compound	transverse speed of sound (experimental) [km/s]
SiO2 (amorphous, fused quartz, hypersonic, specimen A, 318 K)	3.7
CdSnO3 (polycrystal, perovskite structure)	3.4
Si3N4	6.2
Lu2O3 (Ia-3, polycrystal, Mn2O3 type, 96% dense, 293 K)	2.8
Na0.47Ca0.53Al1.53Si2.47O8 (plagioclase, displacement along [010], along [100])	3.7
CaGeO3 (wollastonite)	3.3
GaAs (along [100], 300 K)	3.4
Cd	1.6
Fe2GeO4 (Fd-3m, polycrystal, spinel)	3.6
Tl3VS4 (I-43m, cubic, polarised along c axis, along [110])	0.96
Ni (isotropic average from elastic moduli, 298 K)	3.1
CaCO3 (R-3c, calcite)	3.4